Reported measurements

In the laboratory, Si (Fd-3m, diamond, 77 K) shows a hole mobility of 1.1 m²/(V s). In the laboratory, ZnSe (300 K) shows a hole mobility of 0.002 m²/(V s). In the laboratory, Ge (photoexcited holes under room-temperature background radiation, Cu-doped, donors 2.5e12, acceptors 5.9e13 cm-3, Hall, 15 K) shows a hole mobility of 29.5 m²/(V s). In the laboratory, ZnS (cubic, 298 K) shows a hole mobility of 0.001 m²/(V s). According to lab measurements, Ge (lattice-limited, impurity-free crystal, 300 K) has a hole mobility of 0.182 m²/(V s). According to lab measurements, CdS (intrinsic, 300 K) has a hole mobility of 0.002 m²/(V s). According to lab measurements, Si (undoped, 300 K) has a hole mobility of 0.047 m²/(V s). In the laboratory, GaAs (lattice-limited, impurity-free crystal, 300 K) shows a hole mobility of 0.05 m²/(V s). In the laboratory, Ge (photoexcited holes under room-temperature background radiation, Cu-doped, donors 1.1e14, acceptors 2.5e15 cm-3, Hall, 15 K) shows a hole mobility of 7.1 m²/(V s). According to lab measurements, GaSb (low field, 298 K) has a hole mobility of 0.1 m²/(V s). In the laboratory, CdTe (highest reported value, Hall, 300 K) shows a hole mobility of 0.006 m²/(V s). According to lab measurements, SiC (F-43m, β, intrinsic, 300 K) has a hole mobility of 0.004 m²/(V s). According to lab measurements, Si (300 K) has a hole mobility of 0.0475 m²/(V s). According to lab measurements, Bi (from galvanomagnetic data, along c, 80 K) has a hole mobility of 3.33 m²/(V s). According to lab measurements, Ge (p-type, low magnetic field, Hall, 77 K) has a hole mobility of 1.94 m²/(V s). In the laboratory, AgBr (photoexcited carriers, impurity-limited, sample dependent, Hall, 4.2 K) shows a hole mobility of 3.5 m²/(V s).